Reported measurements

composition, source, unit cell
"Co7W6 (R-3m, μ, D85, W6Fe7 type)", experimental, "a = 4.73 Å, c = 25.5 Å"
"HfC (Fm-3m, NaCl type)", experimental, a = 4.646 Å
"Na2PrGeO4(OH) (R1 type, orthorhombic)", experimental, "a = 9.52 Å, b = 7.48 Å, c = 6.98 Å"
K2PdBr4 (P4/mmm), experimental, "a = 7.403 Å, c = 4.293 Å"
"Sc1.9Gd0.1Mo3O12 (powder, orthorhombic Sc2Mo3O12 type)", experimental, "a = 13.276 Å, b = 9.556 Å, c = 9.647 Å"
"Ba2ZnF6 (I422, Bi2NbO5F type)", experimental, "a = 4.101 Å, c = 16.263 Å"
"LaNi0.5Ru0.5O3 (perovskite, pseudocubic subcell, cube root of volume per formula unit)", experimental, a = 3.95 Å
"Mg2SiO4 (Fd-3m, ringwoodite)", experimental, a = 8.071 Å
AgPb9Sb8.8As4.2S29 (monoclinic), experimental, "a = 17.64 Å, b = 18.464 Å, c = 3.967 Å"
"Mo3Al8 (monoclinic, Mo3Al8 type, listed for above 1403 K)", experimental, "a = 9.208 Å, b = 3.638 Å, c = 10.065 Å"
"V42Fe8.3Ti27Cr22.7 (Im-3m, bcc)", experimental, a = 3.036 Å
K2Ag2Sn2S6 (orthorhombic), experimental, "a = 9.923 Å, b = 30.274 Å, c = 8.554 Å"
"CrP (MnP type, orthorhombic B axis, corresponds to hexagonal a)", experimental, b = 3.11 Å
"Na0.6667Mg0.2222Fe0.2222Mn0.5556O2 (P63/mmc, powder, P2)", experimental, "a = 2.911 Å, c = 11.2 Å"
"Pb4Sb6S13 (robinsonite, I2/m setting)", experimental, "a = 23.698 Å, b = 3.98 Å, c = 24.466 Å"
"Pu0.75U0.25 (η, tetragonal, quenched from 500 C, tentative cell)", experimental, "a = 10.57 Å, c = 10.76 Å"
Ag2HgGeS4 (orthorhombic), experimental, a = 8.008 Å
"Fe4N (film, antiperovskite, out-of-plane, 17 nm film on mica)", experimental, a = 3.799 Å
Fe3O4 (cubic), experimental, a = 8.38 Å
"PbF2 (PbCl2 type, form stable below 200 C)", experimental, "a = 3.89 Å, b = 6.43 Å, c = 7.63 Å"
"Au0.319Zn0.681 (γ1, γ-brass type)", experimental, a = 9.241 Å
"Cr2S3 (P-31c, hexagonal)", experimental, "a = 5.942 Å, c = 11.188 Å"
"LuFeMgO4 (R-3m, (1,1)-type)", experimental, c = 25.31 Å
"Pb(Zr0.49Ti0.51)0.94Mn0.021Sb0.016Dy0.012W0.012O3 (P4mm, ceramic, tetragonal perovskite, 298 K)", experimental, "a = 4.034 Å, c = 4.122 Å"
"TiC (Fm-3m, film, fcc (kfz), CVD coating on steel)", experimental, a = 4.326 Å
La1.875Sr0.125CuO4 (powder), experimental, "a = 3.783 Å, c = 13.232 Å"
"Cr7BC4 (oC20, approximate composition)", experimental, "a = 2.87 Å, b = 9.26 Å, c = 6.982 Å"
"GaAs (F-43m, zincblende)", experimental, a = 5.642 Å
GdFeO3 (orthorhombic perovskite), experimental, "a = 5.349 Å, b = 5.611 Å, c = 7.669 Å"
BaCu2Si2O7, experimental, "a = 6.866 Å, b = 13.19 Å, c = 6.909 Å"
"V2O5 (shcherbinaite, orthorhombic)", experimental, "a = 11.519 Å, b = 3.564 Å, c = 4.373 Å"
SnS (orthorhombic), experimental, "a = 11.143 Å, b = 3.971 Å, c = 4.336 Å"